formula & method & unit cell \\
\hline
Pb0.96La0.04Zr0.48Ti0.52O3 (ceramic, tetragonal perovskite, doped 0.5 at% Nb2O5) & experiment & a = 4.07 Å, c = 4.17 Å \\
Hg2Cl2 (tetragonal) & experiment & a = 4.46 Å, c = 11 Å \\
Ni4B3 (monoclinic m-Ni4B3) & experiment & a = 6.43 Å, b = 4.88 Å, c = 7.82 Å \\
MnAs (pyrrhotite type, 293 K) & experiment & a = 3.72 Å, c = 5.7 Å \\
ScFeZn5O8 (R-3m, (1,5)-type) & experiment & a = 3.27 Å, c = 57.21 Å \\
AgTlPbAs2S5 (hatchite, triclinic) & experiment & a = 9.27 Å \\
Ca4Al8Si28O72(H2O)28 (stellerite) & experiment & a = 13.55 Å, b = 18.26 Å, c = 17.8 Å \\
Mn2TiO4 (P4322, α, tetragonal distorted spinel) & experiment & a = 6.17 Å \\
BaCdP2O7 & experiment & a = 5.64 Å, b = 7.04 Å, c = 7.62 Å \\
GdCo3B2 (P6/mmm, 298 K) & experiment & a = 5.07 Å \\
Rh0.6Ni1.4MnSn (Fm-3m, L2_1 Heusler) & experiment & a = 6.12 Å \\
Fe0.998Mn0.002Sb2 (powder, marcasite, 298 K) & experiment & a = 5.83 Å, b = 6.54 Å, c = 3.2 Å \\